compound, source, thermal conductivity [W/(m K)]
BeO (373 K), experimental, 197
"ZrBe13 (cubic, 1144 K)", experimental, 36.3
"Ni (Fm-3m, fcc, 298 K)", experimental, 90.7
Cr2O3 (1273 K), experimental, 10
"Cu (polycrystal, wrought, oxygen-free, 99.95% purity)", experimental, 397
Al (solid at the melting point), experimental, 213
Mg (173 K), experimental, 178.3
"Si (Fd-3m, diamond)", experimental, 146.5
GdS (100 K), experimental, 13
Cu, experimental, 383.3
"Al2O3 (ceramic, corrected to zero porosity, 1473 K)", experimental, 5.526
Mo (200 K), experimental, 143
"(PbS)1.18(TiS2)2 (lattice part, n-type, spark plasma sintered, 775 K)", experimental, 1.1
"Nb4AlC3 (413 MAX phase, lattice part, 298 K)", experimental, 3.9
PbS (300 K), experimental, 2.5
Fe (873 K), experimental, 40